Experiment gives Y3Al5O12 (garnet, doped with 1 at% Nd, along [110], 273 to 523 K) a linear thermal expansion coefficient of 7.7 10⁻⁶/K.

Experiments find that Pu (δ′, average over axes, 738 to 758 K) has a linear thermal expansion coefficient of -16 10⁻⁶/K.

Experiment gives Si3N4 (ceramic, re-sintered reaction-bonded, 273 to 1673 K) a linear thermal expansion coefficient of 3.5 10⁻⁶/K.

Experiment gives TiN (cubic) a linear thermal expansion coefficient of 8.1 10⁻⁶/K.